Reported measurements

compound	diffusion coefficient (experimental) [cm²/s]
NaCl (for Cl, 973 K)	7e-10
Si (intrinsic diffusion, close to melting point, for Si)	9e-12